Task: give the experimental result for Ni(NO3)2(H2O)6.
Answer: melting point 57 °C

Task: give the experimental result for Lu2SiO5.
Answer: melting point 2070 °C

Task: give the experimental result for YB6 (incongruent, peritectic).
Answer: melting point 2600 °C

Task: give the experimental result for P4O6.
Answer: melting point 24 °C

Q: What melting point has been measured for Cd (hcp)?
A: 321 °C.

Q: What melting point has been measured for Mn3Al2Si3O12 (Ia-3d, spessartine)?
A: 1200 °C.

Task: give the experimental result for HfBe5 (incongruent).
Answer: melting point 1580 °C

Q: What melting point has been measured for Ag4SSeSn2Te2 (congruent)?
A: 615 °C.

Task: give the experimental result for LiH (Fm-3m, NaCl type, 99.8% LiH).
Answer: melting point 688 °C

Q: What melting point has been measured for PaCl5 (C2/c, monoclinic)?
A: 306 °C.

Q: What melting point has been measured for CrSi?
A: 1410 °C.

Q: What melting point has been measured for Ti3Ir (Pm-3n, A15, incongruent, peritectic)?
A: 1520 °C.

Task: give the experimental result for GaSb.
Answer: melting point 712 °C

Task: give the experimental result for Ga2Pu.
Answer: melting point 1260 °C

Task: give the experimental result for PtSn2 (incongruent).
Answer: melting point 746 °C

Task: give the experimental result for TaB2 (approximate).
Answer: melting point 3000 °C